As measured, MgCaAl(PO4)2(OH)(H2O)4 (overite, orthorhombic) is found to have a unit cell of c = 7.12 Å.

As measured, Rb2ThF6 (P-62m, hexagonal) is found to have a unit cell of a = 6.85 Å, c = 3.83 Å.

Nb2O5 (H, α-monoclinic) was studied experimentally, and its unit cell equals a = 21.2 Å.

Co0.8Ru0.2 (cF4) was studied experimentally, and its unit cell equals a = 3.59 Å.